Laboratory data

composition & method & saturation moment per atom [μB] \\
\hline
Ba2Co2Fe28O46 (X-type hexaferrite, 0 K) & experiment & 0.59 \\
Fe0.91Cr0.09 (Im-3m, ferrite (bcc)) & experiment & 2.04 \\
Cr3Te4 (monoclinic) & experiment & 0.986 \\
YFe10V2 (I4/mmm, ThMn12 type, average per 3d transition metal atom) & experiment & 1.31 \\
Mg1.4Fe1.2Sn0.4O4 (Fd-3m, spinel, quenched from 900 C) & experiment & 0.176 \\
YFe1.2Mn0.8 (extrapolated to 0 K from 80 K) & experiment & 0.4 \\
Rb(Zn0.83Li0.10Mn0.07)4As3 (along c, 5 K) & experiment & 0.0455 \\
Fe0.25Co0.75 (extrapolated to 0 K) & experiment & 2.14 \\
Zn0.85V0.15O (film, approximate, printed per V, 300 K) & experiment & 0.038 \\
Ni0.9611W0.0389 (extrapolated to 0 K, 0 K) & experiment & 0.34 \\
BaMn2Fe16O27 (P63/mmc, W-type hexagonal ferrite, 0 K) & experiment & 0.596 \\
Mn1.5Cr(CN)6 (powder, Prussian blue type, fcc, per formula unit without water; hydrated) & experiment & 0.302 \\